Reported measurements

## KCl0.205Br0.795 (Fm-3m, rock salt, Hill average from single-crystal constants, elastic, 298 K)
Experimental results
Debye temperature: 178.5 K